{"formula": "SiC (F-43m, 3C, acceptor doping 1e16 cm-3)", "source": "lab-measured", "hole mobility [cm²/(V s)]": 40}
{"formula": "C (Fd-3m, film, diamond, boron-doped, (100)-oriented CVD film, 773 K)", "source": "lab-measured", "hole mobility [cm²/(V s)]": 120}
{"formula": "AlSb (1e+16 carriers per cm³, p-type, purest sample, Hall, 298 K)", "source": "lab-measured", "hole mobility [cm²/(V s)]": 400}
{"formula": "Bi1.04Cu1.05Se0.99Cl0.01O (4.8e+18 carriers per cm³, p-type at this temperature, mixed conduction, Hall, 873 K)", "source": "lab-measured", "hole mobility [cm²/(V s)]": 24}
{"formula": "Sb2S3 (orthorhombic, 300 K)", "source": "lab-measured", "hole mobility [cm²/(V s)]": 45}
{"formula": "GaP (listed as light-hole mobility, 298 K)", "source": "lab-measured", "hole mobility [cm²/(V s)]": 100}
{"formula": "CuI", "source": "lab-measured", "hole mobility [cm²/(V s)]": 110}
{"formula": "Bi2Te3 (p-type, 300 K)", "source": "lab-measured", "hole mobility [cm²/(V s)]": 420}
{"formula": "GaAs (F-43m, zincblende, low doping, about 1e15 cm-3, 298 K)", "source": "lab-measured", "hole mobility [cm²/(V s)]": 400}
{"formula": "Hg0.80Cd0.20Te (film, 3e+17 carriers per cm³, p-type, MBE-grown, Hall, 40 K)", "source": "lab-measured", "hole mobility [cm²/(V s)]": 300}
{"formula": "GaAs (film, 8.1e+19 carriers per cm³, C-doped, MOCVD, as-grown, partly H-passivated, Hall)", "source": "lab-measured", "hole mobility [cm²/(V s)]": 43}
{"formula": "ZnGeP2 (I-42d, 1.4e+16 carriers per cm³, chalcopyrite, In-doped, p-type, Hall, 300 K)", "source": "lab-measured", "hole mobility [cm²/(V s)]": 0.13}
{"formula": "ZnSb (polycrystal, 2.6e+19 carriers per cm³, doped with 0.002 at.% Ag)", "source": "lab-measured", "hole mobility [cm²/(V s)]": 111}
{"formula": "ZnCr2Se4 (Fd-3m, 4.8e+16 carriers per cm³, spinel, undoped, not annealed, Hall, 298 K)", "source": "lab-measured", "hole mobility [cm²/(V s)]": 3}
{"formula": "Ge (largest measured, nearly pure, 300 K)", "source": "lab-measured", "hole mobility [cm²/(V s)]": 1820}
{"formula": "C (Fd-3m, diamond, approximate, 300 K)", "source": "lab-measured", "hole mobility [cm²/(V s)]": 2300}